Values from experiment

[measured] VN (Fm-3m, NaCl type, at liquid air temperature): resistivity = 59.9 μΩ cm
[measured] TaN (bulk literature value): resistivity = 128 μΩ cm
[measured] Au (film, sputtered film, 100 nm thick, 300 K): resistivity = 5.5 μΩ cm
[measured] C (graphite, highly oriented pyrolytic graphite, along a): resistivity = 40 μΩ cm
[measured] Al2Cu (θ, 800 K): resistivity = 15.8 μΩ cm
[measured] Tl (hcp, 273 K): resistivity = 15 μΩ cm
[measured] WSi2 (film, silicide film annealed at 1000 C): resistivity = 70 μΩ cm
[measured] Be (P63/mmc, hcp, 295 K): resistivity = 3.25 μΩ cm
[measured] Ti3AlC2: resistivity = 34 μΩ cm
[measured] Cr (conductivity, bulk): resistivity = 13 μΩ cm
[measured] Ag (273 K): resistivity = 1.468 μΩ cm
[measured] Zr (293 K): resistivity = 41.05 μΩ cm
[measured] Cu0.157Pd0.843 (polycrystal, 10 wt% Cu, 293 K): resistivity = 29.51 μΩ cm
[measured] Fe16N2 (film, α''-martensite, bct): resistivity = 30 μΩ cm
[measured] Ti (polycrystal, 273.2 K): resistivity = 39 μΩ cm
[measured] Fe0.512Ni0.488 (293 K): resistivity = 30.6 μΩ cm
[measured] Li (Im-3m, bcc, 293 K): resistivity = 9.446 μΩ cm
[measured] Fe3O4 (printed as conductivity, 298 K): resistivity = 10000 μΩ cm
[measured] Cu0.706Zn0.294 (70 wt% Cu, 300 K): resistivity = 6.15 μΩ cm
[measured] TiB (293 K): resistivity = 40 μΩ cm
[measured] YB2 (298 K): resistivity = 39 μΩ cm
[measured] Re (residual resistivity subtracted, 295 K): resistivity = 18.6 μΩ cm
[measured] Pr (273 K): resistivity = 62.5 μΩ cm
[measured] Ag (conductivity, low-frequency average, 298 K): resistivity = 1.62 μΩ cm
[measured] Ta (body-centered cubic, 293 K): resistivity = 13.5 μΩ cm
[measured] Ni81Fe19: resistivity = 18 μΩ cm
[measured] Lu: resistivity = 56 μΩ cm
[measured] Fe (pure, 273 K): resistivity = 8.82 μΩ cm
[measured] Pt (approximate, strain-gauge grid material): resistivity = 10 μΩ cm
[measured] W (Im-3m, bcc, pure single crystal wire, 273 K): resistivity = 4.91 μΩ cm
[measured] Pd: resistivity = 9.82 μΩ cm
[measured] As (291 K): resistivity = 37 μΩ cm